Experiments find that ZnO (zincite, r13) has a Pockels coefficient of -1.4 pm/V.